{"formula": "K0.8Na0.2NbO3 (orthorhombic, [001]c-poled multidomain)", "source": "experimental", "piezoelectric coefficient e31 [C/m²]": -3.4}
{"formula": "ZnS (hexagonal)", "source": "experimental", "piezoelectric coefficient e31 [C/m²]": -0.014}
{"formula": "ZnS (P63mc, wurtzite)", "source": "experimental", "piezoelectric coefficient e31 [C/m²]": -0.238}
{"formula": "AlN (P63mc, film, wurtzite, epitaxial, dc magnetron sputtered on (0001) Al2O3)", "source": "experimental", "piezoelectric coefficient e31 [C/m²]": -0.58}